compound & method & linear thermal expansion coefficient [10⁻⁶/K] \\
\hline
Ba (273 to 373 K) & experiment & 18 \\
PuO2 (348 to 1048 K) & experiment & 11 \\
Pu (P21/m, α, mean over phase range, on heating) & experiment & 63 \\
SiO2 (amorphous, synthetic quartz glass, 323 to 473 K) & experiment & 0.6 \\
Fe2SiO4 (298 to 1273 K) & experiment & 9.9 \\
Co (Fm-3m, fcc, at the hcp-fcc transformation temperature, 690 K) & experiment & 14 \\
Al2O3 (α (sapphire), along a) & experiment & 7.5 \\
Ti (hexagonal) & experiment & 9 \\
ZrB2 (ceramic, 298 to 2273 K) & experiment & 7.7 \\
UO2 (Fm-3m, fluorite, mean up to 1270 K) & experiment & 10 \\
La0.79Sr0.20MnO3 (298 to 1373 K) & experiment & 12 \\
Au (fcc, room temperature or 0-100 C mean) & experiment & 14 \\
SiO2 (polycrystal, low quartz, 273 to 393 K) & experiment & 12 \\
Zn (distilled, 313 K) & experiment & 29 \\
BeO (ceramic, 99.5% beryllia substrate) & experiment & 8.5 \\
Mg (hexagonal, along c, 293 to 373 K) & experiment & 26 \\
LiAlSi5O12 (solid solution with quartz, mean linear) & experiment & 0.5 \\
Nb (Im-3m, bcc, 273 to 873 K) & experiment & 7.6 \\
B4C (ceramic, technical ceramic, 298 to 1273 K) & experiment & 5 \\
GdIn3 (293 K) & experiment & 17 \\
BaZr0.85Y0.15O3 (perovskite, oxygen-deficient (O3-delta), same dry and wet) & experiment & 8 \\
Nb (polycrystal, commercial purity, 298 K) & experiment & 7.2 \\
Zn (polycrystal, chill cast, 293 to 373 K) & experiment & 31 \\
BeO (ceramic, 273 to 573 K) & experiment & 6.1 \\